Values from experiment

## PrPd3S4 (Pm-3n, NaPt3O4 type, for Pr)
Lab-measured results
effective paramagnetic moment: 3.7 μB

## KVF3 (Pm-3m, cubic perovskite, temperature-dependent, magnetic exchange, for V, 298 K)
Lab-measured results
effective paramagnetic moment: 3.2 μB

## ReCl6 (from Curie-Weiss fit, for Re, 98 to 300 K)
Lab-measured results
effective paramagnetic moment: 2.1 μB

## TbFeO3 (Pnma, for Tb)
Lab-measured results
effective paramagnetic moment: 9.7 μB

## K3Cr(CN)6 (for Cr)
Lab-measured results
effective paramagnetic moment: 3.8 μB

## ErAu2 (for Er)
Lab-measured results
effective paramagnetic moment: 9.4 μB

## Sr2CoTaO6 (perovskite, Co/M disordered, Curie-Weiss behaviour unclear, for Co)
Lab-measured results
effective paramagnetic moment: 1.8 μB

## Eu0.96Fe4Sb12 (Im-3, filled skutterudite, for Eu)
Lab-measured results
effective paramagnetic moment: 7.7 μB